When Yb2BaZnO5 (ceramic, microwave frequency) is measured, the static permittivity is 12.3.
Researchers measured Ba2NaNb5O15 (orthorhombic, along b, 298 K) and found that its static permittivity is 250.
When La0.4Ba0.6Ti0.6Yb0.4O3 (ceramic, at microwave frequency) is measured, the static permittivity is 65.
When SiO2 (amorphous, film, electron-beam-assisted CVD, 250 °C substrate) is measured, the static permittivity is 3.58.
When BeO (ceramic, 99% pure, at 25 GHz, 298 K) is measured, the static permittivity is 6.
Researchers measured Ba0.75Bi8.32Ti7O27 (BiT-BBTi superlattice-structured layered perovskite, at 1 MHz, along c, 298 K) and found that its static permittivity is 195.
Researchers measured SiO2 (amorphous, bulk value) and found that its static permittivity is 3.9.
When CaCO3 (calcite, static, along c) is measured, the static permittivity is 8.29.
When CaSO4(H2O)2 (gypsum, radio frequency, along c) is measured, the static permittivity is 5.4.
When NiNb2O6 (ceramic, at microwave frequencies) is measured, the static permittivity is 22.6.
When Al23O27N5 (Fd-3m, ceramic, γ-AlON, spinel) is measured, the static permittivity is 9.3.
When EuTiNbO6 (ceramic, at microwave frequency) is measured, the static permittivity is 32.
When (BaTiO3)0.9(YNbO4)0.1 (ceramic, tetragonal perovskite, at 100 Hz, 298 K) is measured, the static permittivity is 1600.
Researchers measured Sr4AlNbO8 (ceramic, at 10.25 GHz) and found that its static permittivity is 22.
Researchers measured Pb0.99La0.01(Zr0.53Ti0.47)0.9975O3 (ceramic, partially poled, stressed wafer with one side chemically reduced) and found that its static permittivity is 1210.
Researchers measured Pb(Zn0.3333Nb0.6667)O3 (perovskite, along [001]) and found that its static permittivity is 3600.
When CaTa2O6 (ceramic, at microwave frequencies) is measured, the static permittivity is 21.2.
Researchers measured LiIO3 (α, neither constant stress nor constant strain, along c, 273 K) and found that its static permittivity is 6.53.
When PbMg0.233Nb0.467Ti0.3O3 (<001>-oriented commercial crystal, SICCAS, along [001]) is measured, the static permittivity is 6000.
When Sr8Ce2Ti11O34 (ceramic, at microwave frequency) is measured, the static permittivity is 167.
When BiNbO4 (ceramic, at 4.3 GHz) is measured, the static permittivity is 43.
When Ba0.25Sr0.75Nb2O6 (along c, 298 K) is measured, the static permittivity is 5000.
Researchers measured CdTe (temperature doubtful, printed as about 20 K) and found that its static permittivity is 11.
Researchers measured LiNbO3 (constant stress, along c) and found that its static permittivity is 32.
When S (at 0.1-1 kHz, along a, 298 K) is measured, the static permittivity is 3.75.
Researchers measured Si (cubic, 300 K) and found that its static permittivity is 11.9.
When Al2O3 (ceramic, 99.5% Al2O3, dense, at 8500 MHz, 773 K) is measured, the static permittivity is 9.82.
Researchers measured Ba4.5Sm8.55La0.45Ti18O54 (ceramic, at about 3 GHz, 298 K) and found that its static permittivity is 82.5.
Researchers measured LiBr and found that its static permittivity is 13.25.
Researchers measured KI (Fm-3m, NaCl structure, 350 K) and found that its static permittivity is 5.18.
When CaSO4(H2O)2 (tensor component eps22, 298 K) is measured, the static permittivity is 5.24.
When NaF (300 K) is measured, the static permittivity is 5.094.